- Ni0.74Fe0.26 (Fe percentage not stated as atomic or weight, for Ni, 1087 to 1473 K): diffusion prefactor D0 (measured) 0.00176 cm²/s
- Al (fcc, for Al): diffusion prefactor D0 (measured) 0.18 cm²/s
- Au0.8Ni0.2 (polycrystal, for Au): diffusion prefactor D0 (measured) 0.05 cm²/s
- Al (for Mg, 667 to 928 K): diffusion prefactor D0 (measured) 1.24 cm²/s
- Au (fcc, for Au): diffusion prefactor D0 (measured) 0.091 cm²/s
- Al (self-diffusion, for Al): diffusion prefactor D0 (measured) 1.7 cm²/s
- Nb (bcc, for C): diffusion prefactor D0 (measured) 0.004 cm²/s
- NaCl (doped with 600 ppm Ca, for Ca, 633 to 773 K): diffusion prefactor D0 (measured) 0.000235 cm²/s
- Fe (Im-3m, α, non-magnetic (paramagnetic) α-iron, for Cr): diffusion prefactor D0 (measured) 8.5 cm²/s
- Si (ion-implanted nitrogen, for N): diffusion prefactor D0 (measured) 0.87 cm²/s
- Fe0.912Ni0.088 (polycrystal, γ, for Ni): diffusion prefactor D0 (measured) 0.497 cm²/s
- InSb (vapor diffusion, concentration dependence not taken into account, Q 1.60 eV, for Zn): diffusion prefactor D0 (measured) 5.5 cm²/s
- InAs (for Te): diffusion prefactor D0 (measured) 3e-05 cm²/s
- SiO2 (amorphous, fused silica, for He, 600 to 1300 K): diffusion prefactor D0 (measured) 0.0007 cm²/s
- Mg2SiO4 (forsterite, Fe-Mg interdiffusion, high-temperature regime, for Fe, along c, 1398 to 1473 K): diffusion prefactor D0 (measured) 0.031 cm²/s
- KCl (Fm-3m, NaCl structure, for Cl, 813 to 973 K): diffusion prefactor D0 (measured) 10000 cm²/s
- Cu (fcc, for Cu, 300 to 1000 K): diffusion prefactor D0 (measured) 0.1 cm²/s
- U (Im-3m, γ (bcc), for Au): diffusion prefactor D0 (measured) 0.00486 cm²/s
- Au0.97Al0.03 (polycrystal, for Al, 550 to 1150 K): diffusion prefactor D0 (measured) 0.0013 cm²/s
- InSb (for Zn, 673 to 773 K): diffusion prefactor D0 (measured) 6.32e+08 cm²/s
- Nb (bcc, below -50 C, small H concentration, for H): diffusion prefactor D0 (measured) 9e-05 cm²/s
- Fe (Im-3m, α, for H, 573 to 1173 K): diffusion prefactor D0 (measured) 0.000642 cm²/s
- Ge (for In, 973 to 1128 K): diffusion prefactor D0 (measured) 33 cm²/s
- Co0.995Ni0.005 (polycrystal, contains 0.1-0.2 Mg, for Ni): diffusion prefactor D0 (measured) 3.35 cm²/s
- U (Im-3m, γ, for Au): diffusion prefactor D0 (measured) 0.0205 cm²/s
- Ir0.03W0.97 (α, interdiffusion; nonlinear Arrhenius plot, highest temperatures only, for Ir): diffusion prefactor D0 (measured) 39000 cm²/s
- Fe (Im-3m, bcc, for N): diffusion prefactor D0 (measured) 0.0014 cm²/s
- Fe (dilute, paramagnetic range below 911 C, for S, 1033 to 1184 K): diffusion prefactor D0 (measured) 2.78 cm²/s
- Al (for Zn): diffusion prefactor D0 (measured) 1.4 cm²/s
- Ti (β, for H, 793 to 1113 K): diffusion prefactor D0 (measured) 0.00195 cm²/s
- BeO (lattice diffusion, for Be): diffusion prefactor D0 (measured) 1.5 cm²/s
- Ge (interstitial solute, for Cu): diffusion prefactor D0 (measured) 0.004 cm²/s